Measured properties

composition & method & thermal conductivity [W/(m K)] \\
\hline
Zn (673 K) & experiment & 93 \\
BeO (ceramic, hexagonal, 99.5% pure) & experiment & 250 \\
V (293 K) & experiment & 30.98 \\
Yb0.29Co4Sb12 (polycrystal, n-type, nanograined, melt-spun and spark plasma sintered, 298 K) & experiment & 2.5 \\
Cu26V2Ge6S32 (P-43n, colusite, total, p-type, 660 K) & experiment & 0.6 \\
In (298 K) & experiment & 80 \\
Ir (fcc) & experiment & 146 \\
Ga2O3 (polycrystal, β, intrinsic value from films on GaN, interface resistance separated) & experiment & 8.8 \\
CaO (400 K) & experiment & 20 \\
Bi2Te3 (doped p-type and n-type material, approximate) & experiment & 1.9 \\
Pb (engineering material, 293 K) & experiment & 35 \\
Fe (ferrite) & experiment & 80 \\
Zr (polycrystal, 1000 K) & experiment & 24 \\
Zr0.65Hf0.35Co0.65Pt0.35Sb0.65Sn0.35 (F-43m, half-Heusler, 298 K) & experiment & 3 \\
Ti (1200 K) & experiment & 22 \\
Hf (200 K) & experiment & 24.4 \\
Ni (fcc, commercial purity, 99.4% Ni, 293 K) & experiment & 60.7 \\
SiC (sample density 3100 kg/m3, 300 K) & experiment & 120 \\
BeO (ceramic, 99.5% BeO, 293 K) & experiment & 251 \\
KCl (273 K) & experiment & 6.99 \\
Co & experiment & 96 \\
GdVO4 (I41/amd, zircon, undoped, along a, 300 K) & experiment & 9.9 \\
BeO (commercial packaging insulator) & experiment & 251 \\
ZrO2 (typical value, 873.2 K) & experiment & 2 \\